In the laboratory, Fe79P16B5 (amorphous, average over field distribution, for Fe, 300 K) shows a hyperfine field of 249 kOe.
In the laboratory, Ni (dilute recoil-implanted 19F impurity in Ni host, second of two fields, for F, 290 K) shows a hyperfine field of 91 kOe.
According to lab measurements, LiFe0.8Mn0.2PO4 (natural mineral, for Fe, 4.2 K) has a hyperfine field of 129 kOe.
According to lab measurements, Fe0.5Co0.5Si (P213, B20, approximate value, for Fe) has a hyperfine field of 20 kOe.
According to lab measurements, YbCl3(H2O)6 (171Yb, slow paramagnetic relaxation, for Yb, 4.2 K) has a hyperfine field of 2970 kOe.
In the laboratory, Fe3O4 (magnetite, B site Fe2+, first component, for Fe, 82 K) shows a hyperfine field of 473 kOe.
According to lab measurements, Fe2CrAl (polycrystal, B2, weak high-field peak of distribution, disordered alloy, for Fe, 40 K) has a hyperfine field of 335 kOe.
In the laboratory, (Fe0.75Rh0.25)2O3 (R-3c, corundum, for Fe, 82 K) shows a hyperfine field of 530 kOe.
According to lab measurements, MnSb (for Mn, 273 K) has a hyperfine field of 222 kOe.
In the laboratory, CoTiO3 (R-3, ilmenite, Fe2+ dopant in host, for Fe, 4.2 K) shows a hyperfine field of 112 kOe.
In the laboratory, Cr0.5Zn0.5Fe2O4 (Fd-3m, spinel, tetrahedral A site, for Fe, 298 K) shows a hyperfine field of 508.28 kOe.
In the laboratory, FeOOH (α (goethite), extrapolated to 0 K, for Fe, 0 K) shows a hyperfine field of 510 kOe.